Laboratory data

When CaBe2(PO4)2 (hurlbutite) is measured, the monoclinic angle β is 90.5 °. When Ca0.2Fe0.8SiO3 (clinopyroxene) is measured, the monoclinic angle β is 106.28 °.